Experimental results

Experiments find that FePt (L1_0, 298 K) has a saturation magnetisation of 1.433 T.